Reported measurements

Measurements on Tl3PbBr5 (P41, high-temperature form, 298 K) yield a unit cell of a = 8.903 Å, c = 15.486 Å.
By experiment, one obtains for Pb3(PO4)2 a unit cell of a = 13.808 Å, b = 5.688 Å, c = 9.431 Å.